Laboratory data

| composition | linear thermal expansion coefficient [10⁻⁶/K], measured |
|---|---|
| Pb (273 to 593 K) | 33 |
| Se (trigonal, in the basal plane, 300 K) | 69.8 |
| C (Fd-3m, polycrystal, diamond, CVD, 298 K) | 1.1 |
| Tc (P63/mmc, hcp, along a, 150 to 298 K) | 7.04 |
| Y2O3 (298 K) | 8.3 |
| In (polycrystal, 93 to 293 K) | 26.7 |
| Bi2Pt (α, 293 K) | 11 |
| Cu (273 to 373 K) | 16.4 |